Reported measurements

SiC (6H) | experimental | unit cell a = 3.081 Å, c = 15.117 Å
GdB6 (Pm-3m, CaB6 type) | experimental | unit cell a = 4.115 Å
MnFe2O4 (ceramic) | experimental | unit cell a = 8.425 Å
NiO (film, oxide layer on Ni-Cr alloy) | experimental | unit cell a = 4.18 Å
TbNi4B (P6/mmm, 298 K) | experimental | unit cell c = 6.948 Å
Pb3Si2O7 (R-3c) | experimental | unit cell a = 10.126 Å, c = 38.678 Å
Sr(Ca0.33Ta0.67)O3 (hexagonal ordered perovskite, Ba(Sr0.33Ta0.67)O3 structure) | experimental | unit cell a = 5.764 Å, c = 7.096 Å
GaN (P63mc, film, 1e+19 carriers per cm³, wurtzite, Si-doped n-type, strained layer on sapphire, along a, 298 K) | experimental | unit cell a = 3.187 Å
Al45Cr7 (monoclinic) | experimental | unit cell b = 7.582 Å
Na2ZrSi3O9(H2O)2 (S3_6) | experimental | unit cell a = 7.41 Å, c = 10.07 Å
Ru2Zr (P63/mmc, C14) | experimental | unit cell a = 5.144 Å, c = 8.504 Å
NaB(CN)4 (cubic) | experimental | unit cell a = 11.68 Å
Fe8.99S10 (pyrrhotite-5C, 100 K) | experimental | unit cell a = 11.887 Å, b = 6.867 Å, c = 28.661 Å
K2CuF4 | experimental | unit cell a = 5.904 Å, c = 12.734 Å
RuAsS (ruarsite) | experimental | unit cell a = 5.931 Å, b = 5.915 Å, c = 6.003 Å
ICl2AlCl4 (monoclinic) | experimental | unit cell a = 6.92 Å, b = 11.02 Å, c = 6.11 Å